| composition | reflectance [%], lab-measured |
|---|---|
| Rh (film, at 600 nm, fresh vacuum-deposited surface) | 79.1 |
| Au (at 589.3 nm, derived from measured optical constants) | 85 |